Measured properties

- Ta (Im-3m, body-centered cubic, 293 K): resistivity (measured) 13.5 μΩ cm
- Zn (hexagonal, electrical conductivity, in the basal plane, 273 K): resistivity (measured) 5.38 μΩ cm
- Al70Ni15Co15 (decagonal quasicrystal, along c, 298 K): resistivity (measured) 27 μΩ cm
- Al (wrought metal, 293 K): resistivity (measured) 2.66 μΩ cm
- Yb (Fm-3m, fcc, 298 K): resistivity (measured) 25 μΩ cm
- Au0.057Pd0.943 (100 K): resistivity (measured) 6.54 μΩ cm
- Fe (polycrystal, 900 K): resistivity (measured) 71.3 μΩ cm
- Mn (β, residual resistance subtracted, 298 K): resistivity (measured) 91 μΩ cm
- Cu (given as electrical conductivity, 298 K): resistivity (measured) 1.67 μΩ cm
- Pt0.9Ir0.1 (273.2 K): resistivity (measured) 24.8 μΩ cm
- La0.67Sr0.33MnO3 (ceramic, sintered, includes grain boundary contribution, 300 K): resistivity (measured) 3300 μΩ cm
- Cu0.878Au0.122 (70 wt% Cu, 300 K): resistivity (measured) 7.3 μΩ cm